| formula | Pockels coefficient [pm/V], measured |
|---|---|
| LiNbO3 (R3c, at 633 nm, r22, unclamped, congruent composition) | 6.8 |
| GaP (r41, unclamped, over 0.55-1.3 um) | -1 |
| LiNbO3 (at 633 nm, r51, 298 K) | 28 |
| ZnS (P63mc, at 630 nm, wurtzite, r33, clamped, opposite sign to r13) | 1.85 |
| CdS (P63mc, at 630 nm, wurtzite, r13, clamped) | -1.1 |
| KNbO3 (at 633 nm, orthorhombic mm2, r33, unclamped) | 64 |
| LiTaO3 (at 3390 nm, trigonal 3m, r13, clamped) | 4.5 |
| Ba2NaNb5O15 (at 633 nm, orthorhombic, r23, unclamped, 298 K) | 13 |
| LiNbO3 (point group 3m, r51, unclamped) | 33 |
| LiTaO3 (at 633 nm, trigonal 3m, r33, clamped) | 33 |
| KNbO3 (at 632.8 nm, r13, clamped, 298 K) | 20.1 |
| HgS (at 633 nm, trigonal (32), r11, unclamped) | 3.1 |
| LiTaO3 (at 633 nm, trigonal, r15) | 20 |
| GaAs (at 1080 nm, Cr-doped) | 1.2 |
| ZnO (r13, clamped) | -1.4 |
| LiNbO3 (point group 3m, r51, clamped) | 28 |